## GaP (acceptor on Ga site, low concentration, for Zn)
Lab-measured results
defect level above the valence band: 70 meV